Measured properties

Ni3Al (ordered fcc) by measurement -> melting point 1400 °C
Cs3Sm(SO4)3 (incongruent) by measurement -> melting point 940 °C